composition, source, density [g/cm³]
"Pb3(SeO3)Cl4(H2O) (orlandiite, calculated from X-ray cell)", experimental, 5.699
CaSi5Al2O14(H2O)4 (epistilbite), experimental, 2.25
"Cs0.65Pb3.65Bi11.35Se21 (monoclinic, calculated from X-ray cell)", experimental, 7.394
Si3N4 (α), experimental, 3.196
"Al4(OH)8Si4O10 (metahalloysite, calculated from unit cell)", experimental, 2.61
Ti (α), experimental, 4.506
BeMg3Al8O16 (taaffeite), experimental, 3.6
"Na25BaY2(CO3)11(HCO3)4(SO4)2F2Cl (P63/m, mineevite-(Y))", experimental, 2.85
AlI3 (printed as specific gravity), experimental, 3.95
"K3Fe(CN)6 (monoclinic, 298 K)", experimental, 1.85
Dy7Cl15 (P21/m), experimental, 4.858
"Tl2CdGeSe4 (tetragonal, calculated from X-ray cell)", experimental, 6.995
TiO2 (rutile), experimental, 4.245
"Ag1.55Cu0.45S (form I (cubic, Z=4), 573 K)", experimental, 6.635
"Li0.5Al2.5O4 (Fd-3m, spinel)", experimental, 3.6078
Cd (printed as specific gravity), experimental, 8.7